composition, source, cohesive energy [kJ/mol]
K2O (atomization enthalpy from thermochemical formation enthalpies), measured, 789